Measured properties

compound, source, density [g/cm³]
"Te (crystalline, given as specific gravity)", measured, 6.2
"SiO2 (α-quartz (high-temperature, hexagonal), 843 K)", measured, 2.5
Hg2(NO3)2(H2O)2 (298 K), measured, 4.8
"SiC (ceramic, 6H, hot pressed, 92% 6H with minor other polytypes, minimal porosity)", measured, 3.2
"Fe2.22Mg0.60Ca0.09Mn0.09Al2Si3O12 (garnet, 298 K)", measured, 4.2
"V (Im-3m, bcc, 293 K)", measured, 6.1
"LiSm3SiS7 (hexagonal, calculated from lattice parameters)", measured, 4.8
"Be3Al2Si6O18 (beryl, 298 K)", measured, 2.7
SrI2 (288 to 298 K), measured, 4.5
"Fe16N2 (I4/mmm, α'')", measured, 7.4
Co (293 K), measured, 8.8
Mg2C3, measured, 2.2
"BaHgSnS4 (β, orthorhombic, directly measured density)", measured, 5
TaBe2 (powder), measured, 9.8
"ZnGa2Se4 (tetragonal, directly measured)", measured, 5.1
"CsMnCl3 (CsMnCl3 I (rhombohedral, 9-layer))", measured, 3.5